Some typical values of the gap are 0 eV for Hg3K, 3.2 eV for Hg3Se2Cl2, 2.81 eV for Cs2Hg3S4 and 0 eV for CaHg3.